[experimental] Li (for Sb): activation energy of diffusion = 1.8 eV
[experimental] Pb (for Cu): activation energy of diffusion = 0.35 eV
[experimental] Li (for Bi): activation energy of diffusion = 2.05 eV
[experimental] Ca5(PO4)3F (apatite, for Sr, 973 to 1323 K): activation energy of diffusion = 2.8186 eV
[experimental] Ni0.717Sb0.283 (Fm-3m, β, DO3 (Fe3Si type), for Ni, 873 to 1273 K): activation energy of diffusion = 0.637 eV
[experimental] Cu (at 4% Al, for Al): activation energy of diffusion = 1.7129 eV
[experimental] HfO2 (ceramic, monoclinic, tracer diffusion in bulk, approximate value, for O): activation energy of diffusion = 0.5 eV
[experimental] Al (Fm-3m, fcc, for Al): activation energy of diffusion = 1.33 eV
[experimental] Ni (Fm-3m, fcc, self-diffusion, for Ni): activation energy of diffusion = 2.9 eV
[experimental] Fe (Fm-3m, fcc, for Ni): activation energy of diffusion = 2.9054 eV
[experimental] Si (intrinsic, low boron concentration, for B): activation energy of diffusion = 3.59 eV
[experimental] Si (low dopant concentration, below 1e18 cm-3, for As): activation energy of diffusion = 4.1 eV